{"formula": "Sm2(Zr0.7Ce0.3)2O7 (ceramic, defect fluorite, theoretical density from XRD cell)", "source": "measured", "density [g/cm³]": 6.6486}
{"formula": "Np2S3 (orthorhombic)", "source": "measured", "density [g/cm³]": 8.9}
{"formula": "KAlSi3O8 (orthoclase, specific gravity)", "source": "measured", "density [g/cm³]": 2.6}
{"formula": "ZnO (powder, typical pigment grade)", "source": "measured", "density [g/cm³]": 5.6}
{"formula": "Ti (α, 293 K)", "source": "measured", "density [g/cm³]": 4.51}
{"formula": "C (Fd-3m, diamond, printed as specific gravity)", "source": "measured", "density [g/cm³]": 3.52}
{"formula": "Al (nominal value, 300 K)", "source": "measured", "density [g/cm³]": 2.7}
{"formula": "Sr3NbGa3Si2O14 (P321, langasite type, 298 K)", "source": "measured", "density [g/cm³]": 4.65}
{"formula": "MgHPO4(H2O)3 (newberyite, artificial crystal)", "source": "measured", "density [g/cm³]": 2.123}
{"formula": "ScB2", "source": "measured", "density [g/cm³]": 3.65}
{"formula": "LiAl(SiO3)2 (α-spodumene, approximate value)", "source": "measured", "density [g/cm³]": 3.2}
{"formula": "AgF (293 K)", "source": "measured", "density [g/cm³]": 7.076}
{"formula": "Mn9Si4O16(OH)2 (sonolite)", "source": "measured", "density [g/cm³]": 3.87}
{"formula": "Al2(PO4)(VO4)(H2O)8 (schoderite, monoclinic)", "source": "measured", "density [g/cm³]": 1.92}
{"formula": "AgSbTe2 (cubic)", "source": "measured", "density [g/cm³]": 7.12}
{"formula": "BaSO4 (Pnma, barite, 308 K)", "source": "measured", "density [g/cm³]": 4.517}
{"formula": "ZrBr4 (cubic, 298 K)", "source": "measured", "density [g/cm³]": 3.98}
{"formula": "Ta (printed as specific gravity)", "source": "measured", "density [g/cm³]": 16.654}
{"formula": "FeAl", "source": "measured", "density [g/cm³]": 5.56}
{"formula": "Pd (fc cubic, 293 K)", "source": "measured", "density [g/cm³]": 12}
{"formula": "Al (polycrystal, 99% pure, from specific gravity)", "source": "measured", "density [g/cm³]": 2.68}
{"formula": "BeSO4 (I-4, tetragonal)", "source": "measured", "density [g/cm³]": 2.443}
{"formula": "InSb (F-43m, zincblende, 300 K)", "source": "measured", "density [g/cm³]": 5.7751}
{"formula": "MgBaF4 (orthorhombic, X-ray density, 293 K)", "source": "measured", "density [g/cm³]": 4.539}